By experiment, one obtains for InP (direct, Γ15v-Γ1c transition) a band gap of 1.3 eV.

Measurements on CdSiP2 (I-42d, chalcopyrite, 298 K) yield a band gap of 2.2 eV.

Measurements on CuBi2O4 yield a band gap of 1.7 eV.

Measurements on AlAs (298 K) yield a band gap of 2.2 eV.

Measurements on GaN (P63mc, wurtzite, direct, unstrained, 298 K) yield a band gap of 3.44 eV.

Measurements on NaSb (monoclinic) yield a band gap of 0.82 eV.

By experiment, one obtains for TiO2 (P42/mnm, rutile, direct) a band gap of 3.0 eV.

Measurements on BaTiO3 (n-type) yield a band gap of 3.3 eV.

Measurements on BiOBr (P4/nmm, PbFCl type, indirect, approximate) yield a band gap of 2.9 eV.

Measurements on LiNbO3 yield a band gap of 3.7 eV.

Measurements on CsGe0.5Sn0.5I3 (approximate value) yield a band gap of 1.5 eV.

Measurements on GaAs (direct, extrapolated to 0 K, Varshni fit, 0 K) yield a band gap of 1.52 eV.